Experimental results

Q: What work function has been measured for W ((112) face, bcc, mean of 10 values)?
A: 4.92 eV.

Task: give the experimental result for Sb.
Answer: work function 4.47 eV

Q: What work function has been measured for MoC (polycrystal, effective work function for A = 120 A/cm2/K2, vacuum hot-pressed, 1800 K)?
A: 3.8 eV.

Task: give the experimental result for LuB6 (apparent (Richardson) work function).
Answer: work function 3 eV

Task: give the experimental result for Ta (293 K).
Answer: work function 4.05 eV

Q: What work function has been measured for K (W0 in W = W0 + alpha T, extrapolated to 0 K)?
A: 2.2 eV.

Q: What work function has been measured for As?
A: 4.9 eV.

Q: What work function has been measured for InSb (F-43m, zincblende, 300 K)?
A: 4.8 eV.